- Cr3Ge (cubic): density (experimental) 7.68 g/cm³
- P4S5 (298 K): density (experimental) 2.17 g/cm³
- CaZrSi2O7 (C2, gittinsite, calculated from X-ray cell): density (experimental) 3.62 g/cm³
- K4Na5Al3B21O47H13 (P21/c, 298 K): density (experimental) 2.183 g/cm³
- UAl4: density (experimental) 6.06 g/cm³
- Ca7Si16O38(OH)2 (P-1, K-phase): density (experimental) 2.412 g/cm³
- K3Ti8O17 (C2/m, X-ray density): density (experimental) 3.57 g/cm³
- GeS2 (Fdd2, orthorhombic, 287 K): density (experimental) 2.942 g/cm³